Experiments find that CsZnDySe3 (orthorhombic, X-ray density, 153 K) has a density of 5.59 g/cm³.
Experiments find that CuPbAsS3 (seligmannite, directly measured) has a density of 5.38 g/cm³.
Experiment gives SiC (F-43m, β (zincblende)) a density of 3.215 g/cm³.
Experiments find that O2 (γ, cubic, 48 K) has a density of 1.32 g/cm³.
Experiments find that Sb2S3 (orthorhombic) has a density of 4.642 g/cm³.
Experiment gives Al (fibre, given as relative density) a density of 2.7 g/cm³.
Experiments find that H3PO4(H2O)0.5 (P21/c) has a density of 1.98 g/cm³.
Experiments find that MgCO3 (magnesite, 288 to 293 K) has a density of 3 g/cm³.